Values from experiment

Nb3Sn (A15) | measured | superconducting temperature 17 K
SmFeAsO0.85F0.15 (P4/nmm, polycrystal, ZrCuSiAs type, midpoint, nominal composition, annealed at 1160 C) | measured | superconducting temperature 42 K